{"formula": "PtSi (Pnma, orthorhombic, MnP type)", "source": "measured", "melting point [K]": 1502}
{"formula": "CdS (wurtzite)", "source": "measured", "melting point [K]": 1748}
{"formula": "Ar (Fm-3m, fcc)", "source": "measured", "melting point [K]": 83.9}
{"formula": "NH4HSO4", "source": "measured", "melting point [K]": 420.05}